Reported measurements

[measured] Fe0.87Mg0.13SiO3 (orthopyroxene, natural sample, Mg mainly on M1 sites): Néel temperature = 26 K
[measured] V2O3 (corundum): Néel temperature = 150 K